Values from experiment

Measurements on TiSb2 (tetragonal) yield a unit cell of a = 6.666 Å, c = 5.817 Å.
Measurements on NiSe2 (Pa-3, penroseite, pyrite type) yield a unit cell of a = 5.963 Å.
Measurements on In (I4/mmm, A6, body-centred tetragonal cell) yield a unit cell of a = 3.25 Å, c = 4.95 Å.
By experiment, one obtains for ErHg3 (P63/mmc, Ni3Sn type) a unit cell of a = 6.505 Å, c = 4.866 Å.
Measurements on MnAl6 (contains slight Zn, Zn0.03Mn0.96Al6) yield a unit cell of a = 6.498 Å, b = 7.552 Å, c = 8.87 Å.
Measurements on ThSe3 (ZrSe3 type) yield a unit cell of a = 5.72 Å, b = 4.21 Å, c = 9.64 Å.
Measurements on NaYGeO4 (olivine-like) yield a unit cell of a = 11.423 Å, b = 6.45 Å, c = 5.267 Å.
Measurements on Co (α (ε), close-packed hexagonal, 298 K) yield a unit cell of a = 2.501 Å, c = 4.066 Å.
Measurements on Cd3As2 (tetragonal) yield a unit cell of a = 8.945 Å, c = 12.65 Å.
Measurements on LaOF (powder, γ (tetragonal), 723 K) yield a unit cell of a = 4.124 Å, c = 5.855 Å.
Measurements on YbC2 (I4/mmm, CaC2 type) yield a unit cell of a = 3.637 Å, c = 6.109 Å.
By experiment, one obtains for MnCl2 (R-3m, powder, scacchite) a unit cell of a = 3.69 Å, c = 17.52 Å.
Measurements on BaSi2O5 (orthorhombic) yield a unit cell of b = 7.693 Å.
By experiment, one obtains for KHg2 (orthorhombic) a unit cell of a = 8.1 Å, b = 5.16 Å, c = 8.77 Å.
By experiment, one obtains for Cs0.3Ta0.3W0.7O3 (P63/mcm, hexagonal tungsten bronze) a unit cell of a = 7.45 Å, c = 7.821 Å.
Measurements on SnSe (orthorhombic) yield a unit cell of a = 4.44 Å, b = 4.15 Å, c = 11.5 Å.